Q: What smallest direct gap has been measured for SnS (orthorhombic, approximate)?
A: 1.3 eV.

Task: give the experimental result for AlAs (4 K).
Answer: smallest direct gap 3.1 eV

Q: What smallest direct gap has been measured for HfO2?
A: 5.9 eV.

Q: What smallest direct gap has been measured for ZnGeP2 (298 K)?
A: 2.4 eV.

Q: What smallest direct gap has been measured for ReSi1.75 (film, optical measurements, 298 K)?
A: 0.4 eV.

Task: give the experimental result for AlAs (300 K).
Answer: smallest direct gap 3.0 eV

Q: What smallest direct gap has been measured for SrO (at X, 2 K)?
A: 5.8 eV.

Task: give the experimental result for TlBr.
Answer: smallest direct gap 3.0 eV